Measured properties

According to lab measurements, Ca10(PO4)6(OH)2 has a density of 3.17 g/cm³.